Measured properties

compound, source, unit cell
LuOBr, experimental, "a = 3.77 Å, c = 8.387 Å"
"MnNb3Se6 (P63/mmc, powder, Co1/4NbSe2 type)", experimental, c = 13.033 Å
"Cs2CuF6 (Fm-3m, K2PtCl6 type)", experimental, a = 8.876 Å
"(H3O)Fe3(SO4)2(OH)6 (hydronium jarosite, synthetic)", experimental, c = 16.98 Å
"SiO2 (α-tridymite, orthorhombic cell, Z = 64)", experimental, "a = 9.88 Å, b = 17.1 Å, c = 16.3 Å"
"DyBa2Cu3O7 (123, O7-delta)", experimental, "a = 3.887 Å, b = 3.825 Å, c = 11.686 Å"
"Na2PuF6 (hexagonal, prepared by hydrofluorination of NaF/PuO2)", experimental, "a = 6.059 Å, c = 7.13 Å"
"Hg2Cl2 (powder, 303 K)", experimental, "a = 4.485 Å, c = 10.955 Å"
"Ga0.23In0.77P (polycrystal, 300 K)", experimental, a = 5.78 Å
Na4FeSbO6 (P3112), experimental, "a = 5.422 Å, c = 16.271 Å"
Ba2Mo6Te6 (P63/m), experimental, "a = 9.41 Å, c = 4.57 Å"
K2Mn(SO4)2(H2O)2 (triclinic), experimental, "a = 6.09 Å, b = 7.74 Å, c = 10.87 Å"
"CdY2S4 (Fd-3m, spinel)", experimental, a = 11.196 Å
"LuNi7B3 (I41/amd, 298 K)", experimental, "a = 7.634 Å, c = 15.546 Å"
Li2Th4(MoO4)9 (cubic), experimental, a = 14.49 Å
"TlPd3O4 (Fm-3m, cubic)", experimental, a = 9.581 Å
"HoFeO3 (orthorhombic, Pbnm setting)", experimental, "a = 5.278 Å, b = 5.591 Å, c = 7.602 Å"
"GdNi0.6Ga3.4 (I4/mmm, BaAl4 type)", experimental, "a = 4.19 Å, c = 9.938 Å"
Co4GeNb9 (I4/mcm), experimental, "a = 13.278 Å, c = 5.042 Å"
"PbO (P4/nmm, tetragonal)", experimental, "a = 3.976 Å, c = 5.025 Å"
NaZn(OH)3 (tetragonal), experimental, "a = 10.86 Å, c = 5.35 Å"
"PbAl2Si2O8 (celsian, 298 K)", experimental, "a = 8.398 Å, b = 13.055 Å, c = 14.326 Å"
KThF5 (KUF5 type), experimental, "a = 15.33 Å, c = 10.5 Å"
"(LaS)1.13TaS2 (misfit layer, LaS layer subcell)", experimental, b = 5.81 Å
"Mo (Im-3m, bcc, high purity, 338 K)", experimental, a = 3.148 Å
"MgLa (Pm-3m, CsCl type, 298 K)", experimental, a = 3.96 Å
"Se (beta, monoclinic)", experimental, "a = 12.85 Å, b = 8.07 Å, c = 9.31 Å"
"SrAu2Ge2 (I4/mmm, ThCr2Si2 type)", experimental, "a = 4.51 Å, c = 10.35 Å"
"Yb3O4 (powder, orthorhombic, CaFe2O4 type, quenched from high pressure synthesis)", experimental, "a = 9.758 Å, b = 3.333 Å, c = 11.62 Å"
"Si3N4 (P63/m, β)", experimental, "a = 7.603 Å, c = 2.909 Å"
"MoC (hexagonal, 12-atom cell)", experimental, "a = 3.01 Å, c = 14.61 Å"
Ge (diamond-like), experimental, a = 5.647 Å